According to lab measurements, As2S3 (at 671 nm, orpiment, middle principal value) has a refractive index of 2.7.

In the laboratory, CaSiO3 (P-1, at 589 nm, wollastonite-1A, pure compound, least principal value) shows a refractive index of 1.6.